Experimental results

Al2O3 (R-3c, sapphire, doped with 0.1 wt% Ti) by measurement -> thermal conductivity 28 W/(m K)
Ag (113 to 973 K) by measurement -> thermal conductivity 418 W/(m K)
CaMn0.96Mo0.04O3 (270 K) by measurement -> thermal conductivity 3.4 W/(m K)
Ta by measurement -> thermal conductivity 54.6 W/(m K)
As2Te3 (polycrystal, approximate value, 300 K) by measurement -> thermal conductivity 1.1 W/(m K)
Cu (purity-dependent, normal resistivity 0.03 uohm cm, 4.2 K) by measurement -> thermal conductivity 700 W/(m K)
Zr (polycrystal, 293 K) by measurement -> thermal conductivity 22.8 W/(m K)
Kr (Fm-3m, fcc, 20 K) by measurement -> thermal conductivity 1.2 W/(m K)
Ni (150 K) by measurement -> thermal conductivity 122 W/(m K)
MgO (ceramic, rough value, 1973 K) by measurement -> thermal conductivity 9.2 W/(m K)
La2Be2O5 (Nd-doped) by measurement -> thermal conductivity 4.7 W/(m K)
NH4H2PO4 (along c, 315 K) by measurement -> thermal conductivity 0.711 W/(m K)
NiAl (Pm-3m, CsCl type (B2), approximate value) by measurement -> thermal conductivity 80 W/(m K)
Cu (Fm-3m, at the melting point) by measurement -> thermal conductivity 330 W/(m K)
AlN (ceramic, substrate ceramic) by measurement -> thermal conductivity 260 W/(m K)
SiC (α) by measurement -> thermal conductivity 330 W/(m K)